- ErZn (Pm-3m, CsCl type): magnetic order (lab-measured) ferromagnetic
- Pt0.07Co0.93: magnetic order (lab-measured) ferromagnetic
- BiFeO3 (rhombohedrally distorted perovskite, G-type): magnetic order (lab-measured) antiferromagnetic
- NdS: magnetic order (lab-measured) antiferromagnetic
- TbFeSi (P4/nmm, PbFCl type): magnetic order (lab-measured) ferromagnetic
- CoO (face-centered cubic): magnetic order (lab-measured) antiferromagnetic
- BiFeO3 (perovskite, canted G-type with slowly rotating spiral): magnetic order (lab-measured) antiferromagnetic
- Sr0.875La0.125RuO3 (polycrystal): magnetic order (lab-measured) ferromagnetic